Measurements on ZrO2 (tetragonal, stabilized with 3 mol% Y2O3, for Hf) yield an activation energy of diffusion of 5.3 eV.